## DyCoO3 (Pnma, GdFeO3 type, canted, mixed A-type and G-type)
Measured results
magnetic order: antiferromagnetic

## Gd2Co17 (collinear, Gd and Co spins antiparallel)
Measured results
magnetic order: ferrimagnetic

## Er3Fe5O12 (Ia-3d, garnet)
Measured results
magnetic order: ferrimagnetic

## Fe2O3 (R-3c, hematite (α), collinear, spins along c; canted weak ferromagnet beyond Morin transition)
Measured results
magnetic order: antiferromagnetic

## HoPdSn
Measured results
magnetic order: antiferromagnetic

## Gd2CuO4
Measured results
magnetic order: antiferromagnetic

## CePd2Al3 (polycrystal, sample dependent, single crystals do not order)
Measured results
magnetic order: antiferromagnetic

## La2CuO4 (undoped, quasi-2D S=1/2 Heisenberg)
Measured results
magnetic order: antiferromagnetic

## Sr14MnSb11 (I41/acd, Ca14AlSb11 type)
Measured results
magnetic order: ferromagnetic

## CrAs (Pnma, spiral)
Measured results
magnetic order: antiferromagnetic

## MnRh2O4 (Fd-3m, normal spinel)
Measured results
magnetic order: antiferromagnetic

## NpNi2Ge2 (I4/mmm, ThCr2Si2 type)
Measured results
magnetic order: antiferromagnetic

## MnTe0.25Se0.75 (Fm-3m, NaCl type)
Measured results
magnetic order: antiferromagnetic

## SmOs4Sb12 (filled skutterudite)
Measured results
magnetic order: ferromagnetic

## NdB6 (Pm-3m, CaB6 type)
Measured results
magnetic order: antiferromagnetic

## Pr0.9Rh4Sb10.2Sn1.8 (Im-3, filled skutterudite)
Measured results
magnetic order: antiferromagnetic

## LaMnO3 (orthorhombic perovskite, canted)
Measured results
magnetic order: antiferromagnetic

## TmVO3 (distorted perovskite, G-type V order)
Measured results
magnetic order: antiferromagnetic

## TbBaMn2O6 (A-site-ordered double perovskite)
Measured results
magnetic order: antiferromagnetic

## FeCl2 (metamagnetic)
Measured results
magnetic order: antiferromagnetic

## TbFeO3 (orthorhombic distorted perovskite, Fe spins slightly canted, weak ferromagnetism)
Measured results
magnetic order: antiferromagnetic

## BaFe12O19 (Ba ferrite)
Measured results
magnetic order: ferrimagnetic

## Sr2CrMoO6 (Fm-3m)
Measured results
magnetic order: ferrimagnetic

## Nd2Fe14Co3 (R-3m, polycrystal, rhombohedral Th2Zn17 type)
Measured results
magnetic order: ferromagnetic

## CrI3 (monolayer, out-of-plane spin polarization)
Measured results
magnetic order: ferromagnetic

## Ho3Fe5O12 (garnet, non-collinear)
Measured results
magnetic order: ferrimagnetic

## Fe2O3 (R-3c, hematite, canted above the Morin transition)
Measured results
magnetic order: antiferromagnetic

## YFeO3 (polycrystal, orthorhombic perovskite, slightly canted, weak ferromagnetic moment)
Measured results
magnetic order: antiferromagnetic

## Fe(ReO4)2
Measured results
magnetic order: ferromagnetic

## CuFe0.98Al0.02O2 (delafossite, noncollinear below 7 K)
Measured results
magnetic order: antiferromagnetic

## Ca3Fe2(SiO4)3 (Ia-3d, andradite)
Measured results
magnetic order: antiferromagnetic

## UPt3 (extremely small ordered moment)
Measured results
magnetic order: antiferromagnetic